Laboratory data

composition & method & piezoelectric coefficient d33 [pC/N] \\
\hline
BaTiO3 (ceramic, perovskite, approximate) & experiment & 190 \\
Na0.5Bi0.5TiO3 (ceramic, perovskite) & experiment & 58 \\
BaTiO3 (ceramic, grain-oriented (textured) ceramic) & experiment & 788 \\
Bi4Ti3O12 (ceramic, approximate) & experiment & 20 \\
Ba0.85Ca0.15Zr0.1Ti0.9O3 (ceramic) & experiment & 630 \\
CaBi4Ti3.95V0.05O15 & experiment & 14 \\
LiNbO3 (298 K) & experiment & 9.81 \\
Bi0.47Na0.47Ba0.06TiO3 & experiment & 155 \\
Na0.5Bi4.5Ti4O15 (ceramic, bismuth layer-structured, m=4, 298 K) & experiment & 18 \\
Bi0.4625Na0.4625Ba0.075TiO3 (polycrystal, (001)-textured) & experiment & 202 \\
LiH3(SeO3)2 & experiment & 19.9 \\
PbZr0.52Ti0.48O3 (ceramic, polarized ceramic) & experiment & 223 \\
Pb0.97Nd0.02Zr0.54Ti0.46O3 (ceramic) & experiment & 355 \\
BaTiO3 (ceramic, perovskite, two-step sintered from hydrothermal nanopowder) & experiment & 519 \\
LiNbO3 & experiment & 9.2 \\
BaTiO3 (tetragonal, poled multidomain, 90° domain size 15 um, along [111], 298 K) & experiment & 274 \\
PbZr0.46Ti0.54O3 (film, random orientation, film on substrate) & experiment & 126 \\
K0.46Na0.54NbO3 (orthorhombic, after poling, plate cut perpendicular to growth direction) & experiment & 220 \\
K0.5Na0.5NbO3 (ceramic, perovskite, textured, F001 88%) & experiment & 180 \\
K0.5Na0.5NbO3 (ceramic, perovskite) & experiment & 170 \\
BaTiO3 (perovskite, approximate value) & experiment & 190 \\
BaTiO3 (tetragonal, poled multidomain, 90° domain size 60 um, along [111], 298 K) & experiment & 241 \\
LiNbO3 (from thickness vibration mode, 298 K) & experiment & 9.81 \\
K0.467775Na0.467775Li0.05445Ag0.01Nb0.99Sb0.01O3 (ceramic, perovskite) & experiment & 145 \\
BaTiO3 (ceramic, typical value, poled ceramic) & experiment & 190 \\
CdS (greenockite) & experiment & 9.71 \\
ZnO (film) & experiment & 8 \\
BaTiO3 (ceramic, poled ceramic, typical) & experiment & 150 \\
Bi0.51Pb0.49Ni0.255Ti0.745O3 (ceramic, approximate, morphotropic phase boundary composition, 298 K) & experiment & 260 \\
LiGaO2 (orthorhombic, point group mm2) & experiment & 8.6 \\
PbTiO3 (tetragonal) & experiment & 117 \\
BaTiO3 (ceramic, [110]-textured ceramic, domain size about 1 um, along [110]) & experiment & 800 \\